formula	static permittivity (lab-measured)
SiO2 (amorphous, film, dry thermal oxide)	3.9